Measurements on BaCO3 (5s, C1s at 285.0 eV, for Ba) yield a core-level binding energy of 29 eV.
By experiment, one obtains for HfO2 (film, monoclinic, 4f7/2, C 1s at 284.6 eV, for Hf) a core-level binding energy of 17.32 eV.
By experiment, one obtains for MnCl2 (2p3/2, for Mn) a core-level binding energy of 642.8 eV.
Measurements on Th (5d3/2, for Th) yield a core-level binding energy of 93 eV.
By experiment, one obtains for InBr3 (3d5/2, for In) a core-level binding energy of 446 eV.
By experiment, one obtains for LaMnO3 (2p3/2, Mn4+ component, for Mn) a core-level binding energy of 642.1 eV.
By experiment, one obtains for Cs2Mo(NO)Cl4(H2O) (N 1s, NO group, for N) a core-level binding energy of 401 eV.
By experiment, one obtains for ZnS (2p3/2, substrate, for S) a core-level binding energy of 161.9 eV.
By experiment, one obtains for Lu (4s1/2, for Lu) a core-level binding energy of 507 eV.
Measurements on Yb (3p3/2, for Yb) yield a core-level binding energy of 1950 eV.
By experiment, one obtains for V2O5 (O 1s, relative to Fermi level, for O) a core-level binding energy of 529.6 eV.
Measurements on Ti0.97V0.03O2 (film, 2p3/2, oxygen-deficient film, resistivity 1e4 ohm cm, for V) yield a core-level binding energy of 516.3 eV.